Measured properties

By experiment, one obtains for Li a shear modulus of 4.22 GPa.
By experiment, one obtains for CoO (Fm-3m, rock salt, Hill average from single-crystal constants, 295 K) a shear modulus of 69.5 GPa.